Laboratory data

[measured] HgTe (zincblende): melting point = 670 °C